composition & method & diffusion coefficient [cm²/s] \\
\hline
CoO (chemical diffusion coefficient, Li-doped x=11.8e-3, in air, for Co, 1373 K) & experiment & 8.2e-07 \\
Zr (P63/mmc, α, for Fe, along c, 1133 K) & experiment & 2.85e-06 \\
Ag0.829Cd0.171 (partial (intrinsic) coefficient in concentration gradient, for Cd, 1073.5 K) & experiment & 1.07e-08 \\
Nb (polycrystal, α, host containing H at H/Nb = 0.03, for H, 393 K) & experiment & 2e-05 \\
Mn0.197Ni0.803 (chemical interdiffusion, for Mn, 1323 K) & experiment & 5.84e-10 \\
Na (approximate value, for Au, 290 to 294 K) & experiment & 7e-06 \\
Pu (1.7 at% Mg, for Mg, 807 K) & experiment & 2.35e-10 \\
Ge (amorphous, ion-implanted amorphous layer, at B concentration 3e19 cm-3, for B, 773 K) & experiment & 1.7e-14 \\
Zr (P63/mmc, α, for Cu, in the basal plane, 1008 K) & experiment & 2.52e-09 \\
Mg (chemical diffusion, 0.025 at.% U, for U, 673 K) & experiment & 1.2e-11 \\
Si (approximate value, for As, 1173 K) & experiment & 1e-16 \\
Fe (fcc, for Ni, 1173 K) & experiment & 2e-13 \\